Experimental results

[experimental] Pb7Sb12S25 (robinsonite): unit cell = a = 16.51 Å, b = 17.62 Å, c = 3.97 Å